Experimental results

## AgNO3 (orthorhombic, 293 K)
Measured results
density: 4352 kg/m³

## Ag (approximate average, 293 K)
Measured results
density: 10500 kg/m³